GaAs (mean value) was studied experimentally, and its electron mass equals 0.068 m_e.
GaAs (cubic) was studied experimentally, and its electron mass equals 0.066 m_e.
InSb (5.4e+15 carriers per cm³, n-type, at Fermi level 7.88 meV above band edge, 4.2 K) was studied experimentally, and its electron mass equals 0.014 m_e.
Pb0.98Mn0.02Te (Fm-3m, 5e+19 carriers per cm³, NaCl type, conductivity mass, n-type) was studied experimentally, and its electron mass equals 0.097 m_e.
InAs (optical value) was studied experimentally, and its electron mass equals 0.023 m_e.
As measured, AgBr (polaron mass, cold carriers, low temperature) is found to have an electron mass of 0.29 m_e.
As measured, Ge (conductivity (optical) mass, heavily P-doped n-type) is found to have an electron mass of 0.17 m_e.
As measured, Si (Fd-3m, diamond, density-of-states, 77 K) is found to have an electron mass of 1.1 m_e.
Si (transverse) was studied experimentally, and its electron mass equals 0.19 m_e.
NbO2 was studied experimentally, and its electron mass equals 13 m_e.
As measured, AlAs (F-43m, zincblende, longitudinal) is found to have an electron mass of 1.1 m_e.
As measured, Si (Fd-3m, diamond, transverse, 1.3 to 4.2 K) is found to have an electron mass of 0.19 m_e.